Laboratory data

KBiS2 (LiFeO2 type) | experimental | unit cell a = 6.04 Å
ZnS (F-43m, film, zincblende, lightly Cu-doped, hydrothermal film on polycrystalline alumina) | experimental | unit cell a = 5.412 Å
Fe3P (tetragonal) | experimental | unit cell a = 9.107 Å, c = 4.46 Å
DyCr3S6 (orthorhombic) | experimental | unit cell a = 12.74 Å
Si7Al9O23N3 (high-X (triclinic), composition approximate) | experimental | unit cell a = 9.658 Å, b = 2.842 Å, c = 11.168 Å
Ti4GaC3 (MAX phase) | experimental | unit cell a = 3.06 Å
CoPt3 (disordered, 1073 K) | experimental | unit cell a = 3.829 Å